Laboratory data

As measured, Sn (FCC lattice) is found to have a unit cell of a = 6.49 Å.
SmGaSb2 (orthorhombic) was studied experimentally, and its unit cell equals a = 4.31 Å, b = 22.09 Å, c = 4.33 Å.
LiInSe2 (orthorhombic wurtzite-type, rose crystal) was studied experimentally, and its unit cell equals a = 7.19 Å, b = 8.42 Å, c = 6.79 Å.
As measured, NaAlSi3O8 (monalbite, high-temperature form) is found to have a unit cell of b = 12.98 Å.
As measured, Mn0.95CoGe (P63/mmc, hexagonal Ni2In type, 298 K) is found to have a unit cell of a = 4.07 Å, c = 5.3 Å.
La1.4Sr0.6Ca0.6Y0.4Cu2O6 (I4/mmm, ceramic, 326 structure, tetragonal, nominal composition, O2-HIP annealed) was studied experimentally, and its unit cell equals a = 3.82 Å, c = 19.56 Å.
As measured, CaLa0.25Y0.75MnTiO6 (distorted perovskite, pseudocell referred to perovskite subcell, a = c; sample contains some Y2O3, 298 K) is found to have a unit cell of a = 3.85 Å, b = 3.8 Å, c = 3.85 Å.
As measured, BaB2O4 (R3, beta) is found to have a unit cell of a = 12.53 Å, c = 12.72 Å.
As measured, Sn24P19.3Br3.14I4.86 (clathrate-I) is found to have a unit cell of a = 10.91 Å.
As measured, W2C is found to have a unit cell of a = 2.99 Å, c = 4.72 Å.
As measured, SnTaS2 (hexagonal) is found to have a unit cell of c = 17.4 Å.
As measured, (NH4)2FeF5 (α, 298 K) is found to have a unit cell of b = 13.44 Å.
Fe3P was studied experimentally, and its unit cell equals a = 9.1 Å, c = 4.45 Å.
CoIn2S4 (Fd-3m, spinel) was studied experimentally, and its unit cell equals a = 10.65 Å.
As measured, PtBi2 (P-3, h2, distorted CdI2 type) is found to have a unit cell of a = 6.57 Å, c = 6.16 Å.
Ni (Fm-3m, fcc, 99.99% Ni, 298 K) was studied experimentally, and its unit cell equals a = 3.52 Å.